Experimental results

Task: give the experimental result for UO2.3333 (α-U3O7, sample contained UO2 impurity, 298.15 K).
Answer: heat capacity 71.42 J/(mol K)

Q: What heat capacity has been measured for PbCO3 (305 K)?
A: 89.5 J/(mol K).

Task: give the experimental result for Be (hexagonal).
Answer: heat capacity 17.1 J/(mol K)

Q: What heat capacity has been measured for Ta2N (bulk material, 300 K)?
A: 67.8 J/(mol K).

Q: What heat capacity has been measured for Pt (at 273 or 293 K)?
A: 26.5 J/(mol K).

Task: give the experimental result for CsCl (sII, 298.15 K).
Answer: heat capacity 52.5 J/(mol K)

Task: give the experimental result for Mn (mean over range, 287 to 370 K).
Answer: heat capacity 28 J/(mol K)

Task: give the experimental result for Sn (bc tetragonal, 273 to 373 K).
Answer: heat capacity 26.1 J/(mol K)

Task: give the experimental result for Co (hcp).
Answer: heat capacity 24.81 J/(mol K)

Task: give the experimental result for Na (298 K).
Answer: heat capacity 28.15 J/(mol K)

Task: give the experimental result for CdF2 (298 K).
Answer: heat capacity 66 J/(mol K)

Q: What heat capacity has been measured for C (Fd-3m, diamond, 300 K)?
A: 6.196 J/(mol K).